| composition | standard entropy [cal/(mol K)], measured |
|---|---|
| SiO2 (α tridymite, 298 K) | 10 |